CuSb2Ti5 (I4/mcm, powder) | lab-measured | unit cell a = 10.48 Å, c = 5.242 Å
Y2ReB6 (Y2ReB6 type) | lab-measured | unit cell a = 9.175 Å, b = 11.55 Å, c = 3.673 Å
K2PtI6 (orthorhombic) | lab-measured | unit cell a = 10.73 Å, b = 8.1 Å, c = 7.65 Å
MnMoO4 (MnMoO4 II (high-pressure, monoclinic), quenched to ambient conditions) | lab-measured | unit cell b = 5.75 Å
BeB6 | lab-measured | unit cell a = 10.16 Å, c = 14.28 Å
Hg4Cl2O2 (monoclinic) | lab-measured | unit cell a = 19.53 Å, b = 5.92 Å, c = 9.45 Å
LaMnO3 (orthorhombic) | lab-measured | unit cell c = 5.532 Å
K3C60 | lab-measured | unit cell a = 14.25 Å
Al3Yb (Pm-3m, ordered Cu3Au type) | lab-measured | unit cell a = 4.204 Å
PbSO4 (anglesite) | lab-measured | unit cell a = 6.955 Å, b = 8.472 Å, c = 5.397 Å
Mn2V2O7 | lab-measured | unit cell a = 6.71 Å, b = 8.726 Å, c = 4.97 Å
Ni3Al (γ') | lab-measured | unit cell a = 3.57 Å
Fe2SiO4 (Fd-3m, γ (spinel), 296 K) | lab-measured | unit cell a = 8.234 Å
MgMn2O4 (tetragonally distorted spinel) | lab-measured | unit cell c = 9.32 Å
KFe(SO4)2(H2O) (krausite) | lab-measured | unit cell a = 7.91 Å, b = 5.15 Å, c = 8.99 Å
YbEr2Se4 (α, rhombohedral CaHo2Se4 type) | lab-measured | unit cell a = 4.07 Å, c = 20.37 Å
GeSn3Sb2Te7 (cubic, quenched metastable high-temperature phase) | lab-measured | unit cell a = 6.166 Å
DyBa2Cu3O7 (film, 600 A epitaxial layer on La0.667Ca0.333MnO3/SrTiO3 (001), 298 K) | lab-measured | unit cell c = 11.69 Å
Ca10(PO4)6F0.4(OH)1.6 (powder, apatite) | lab-measured | unit cell a = 9.425 Å, c = 6.883 Å
LiCdVF6 (P-31c, LiCaAlF6 type) | lab-measured | unit cell a = 5.131 Å, c = 9.52 Å
YBa2Cu3O7 (oxygen deficient) | lab-measured | unit cell a = 3.827 Å, b = 3.891 Å, c = 11.699 Å
GdMnO3 (orthorhombic) | lab-measured | unit cell c = 7.43 Å
O (β, rhombohedral, hexagonal axes, 28 K) | lab-measured | unit cell a = 3.307 Å, c = 11.256 Å
Ce (Im-3m, δ (bcc), high-temperature phase, stable above 730 C) | lab-measured | unit cell a = 4.12 Å
Pa (Aa) | lab-measured | unit cell a = 3.925 Å, c = 3.238 Å
La2TiO5 | lab-measured | unit cell a = 10.97 Å, b = 11.37 Å, c = 3.93 Å
EuTiO3 (cubic, doubled perovskite cell) | lab-measured | unit cell a = 7.81 Å
SrCeO3 (perovskite, pseudocubic one-formula cell) | lab-measured | unit cell a = 4.27 Å
Ru(NH3)5N2(BF4)2 (cubic) | lab-measured | unit cell a = 11.166 Å
GdAuSn (P63/mmc, powder, CaIn2 type) | lab-measured | unit cell a = 4.66 Å, c = 7.43 Å
Y2Mg3(SiO4)3 (Ia-3d, garnet) | lab-measured | unit cell a = 12.12 Å
YbOI (P4/nmm, powder, PbFCl type) | lab-measured | unit cell a = 3.87 Å, c = 9.161 Å